compound & method & unit cell \\
\hline
(NH4)2CuCl4(H2O)2 (P42/mnm, H4_1 (K2CuCl4(H2O)2 type)) & experiment & c = 8 Å \\